## PbTe (wavelength 3.9-20 um)
Experimental results
refractive index: 5.1

## Hg2Cl2 (at 589 nm, calomel, in the basal plane)
Experimental results
refractive index: 1.97

## Be3Al2Si6O18 (at 589 nm, beryl, greenish crystal, along c)
Experimental results
refractive index: 1.5709

## NaF (visible)
Experimental results
refractive index: 1.326

## InSb (n-type, impure, infrared, beyond absorption edge at 5.5 um)
Experimental results
refractive index: 3.6

## InP (at 1549.8 nm)
Experimental results
refractive index: 3.167

## GaN (P63mc, wurtzite, at photon energy near the band gap, 298 K)
Experimental results
refractive index: 2.8

## TiO2 (P42/mnm, at 535 nm, rutile, natural crystal, relative to air, along c)
Experimental results
refractive index: 2.9817

## SiO2 (amorphous, at 656.3 nm, 291 K)
Experimental results
refractive index: 1.4564

## Ge (Fd-3m, at 10600 nm, diamond cubic)
Experimental results
refractive index: 4

## LiIO3 (at 632.8 nm, α, along c)
Experimental results
refractive index: 1.74

## Ca2SiO4 (Pnma, at 589 nm, γ (olivine type), least principal value)
Experimental results
refractive index: 1.642

## FeAsO4(H2O)2 (at 589 nm, scorodite, natural mineral, least principal value)
Experimental results
refractive index: 1.784

## Si (at 700 nm)
Experimental results
refractive index: 3.765

## SrCO3 (Pnma, at 589 nm, strontianite, middle principal value)
Experimental results
refractive index: 1.666

## KH2AsO4 (at 656.3 nm, along c)
Experimental results
refractive index: 1.514

## H2O (at 690.7 nm, ice, hexagonal, along c, 268.65 to 272.15 K)
Experimental results
refractive index: 1.3079

## SnO2 (P42/mnm, at 589 nm, cassiterite, greatest principal value)
Experimental results
refractive index: 2.097

## CuI (marshite)
Experimental results
refractive index: 2.34

## NaAl3(PO4)2(OH)4 (at 589 nm, brazilianite, middle principal value)
Experimental results
refractive index: 1.612

## Li(N2H5)SO4 (at 436 nm, along c, 298 K)
Experimental results
refractive index: 1.55

## CaCO3 (at 589 nm, aragonite, middle principal value)
Experimental results
refractive index: 1.682

## NaI (at 415 nm, Tl-activated scintillator)
Experimental results
refractive index: 1.85

## KBr (at 1701.2 nm, 295.15 K)
Experimental results
refractive index: 1.539

## NaAlSi3O8 (at 589 nm, albite)
Experimental results
refractive index: 1.535

## ZrO2 (at 589 nm, monoclinic, middle principal value)
Experimental results
refractive index: 2.19

## LiNbO3 (R3c, at 650 nm, 0.5 wt% MgO added, along c, 353 K)
Experimental results
refractive index: 2.1993

## KClO4 (at 589 nm, rhombic, least principal value)
Experimental results
refractive index: 1.471

## Al2O3 (R-3c, at 589 nm, corundum, synthetic colour-change sapphire, lightly doped, least principal value)
Experimental results
refractive index: 1.761

## PbO (at 671 nm, litharge, along c)
Experimental results
refractive index: 2.535

## CdTe (F-43m, zinc blende)
Experimental results
refractive index: 2.72

## (NH4)2Mn(SO4)2(H2O)6 (at 434 nm, least principal value, 298 K)
Experimental results
refractive index: 1.4912